composition & method & melting point [°C] \\
\hline
MgWO4 & experiment & 1410 \\
CdTe (cubic) & experiment & 1098 \\